Laboratory data

Measurements on ZnAs2 (P21/c, monoclinic) yield a band gap of 0.9 eV.